Values from experiment

compound, source, melting point [°C]
Ge3H8, lab-measured, -105
"S (rhombic, rapid heating, metastable melting)", lab-measured, 112.8
"NH4Br(NH3)3 (solid, congruent, ammoniate in salt-ammonia system)", lab-measured, 13.7
InI2, lab-measured, 225